Reported measurements

compound	defect level below the conduction band (lab-measured) [meV]
SiC (4H, donor, cubic site, for N)	126
InP (donor, for Si)	7